Experimental results

## MgO ((100) face, 500 g load)
Experimental results
Vickers hardness: 910 kgf/mm²

## Pu3In (Pm-3m, AuCu3 type)
Experimental results
Vickers hardness: 185 kgf/mm²

## Mo0.674Re0.326 (300 K)
Experimental results
Vickers hardness: 332 kgf/mm²

## C (graphite, natural mineral, mean)
Experimental results
Vickers hardness: 12 kgf/mm²

## Rh (99.6% pure, vacuum annealed at 1600 C, 873 K)
Experimental results
Vickers hardness: 81 kgf/mm²

## CoCrFeMnNi (polycrystal, fcc, laser printed, annealed 600 C 3 h, water-quenched, 298 K)
Experimental results
Vickers hardness: 248 kgf/mm²

## CuFeSe2 (Pm-3m, eskebornite, average, 15 g load)
Experimental results
Vickers hardness: 204 kgf/mm²

## Mo0.966W0.034 (77 K)
Experimental results
Vickers hardness: 405 kgf/mm²

## Mg (polycrystal, microhardness, sintered and hot-extruded, 98.5% purity)
Experimental results
Vickers hardness: 37 kgf/mm²

## Cu (polycrystal, soft (annealed) state)
Experimental results
Vickers hardness: 60 kgf/mm²

## MoBe12
Experimental results
Vickers hardness: 950 kgf/mm²

## Mo2C
Experimental results
Vickers hardness: 1700 kgf/mm²